Experimental results

When MgB2 (film, as-deposited nanocrystalline aerosol-deposited layer, 50 gf load, 298 K) is measured, the Vickers hardness is 700 kgf/mm².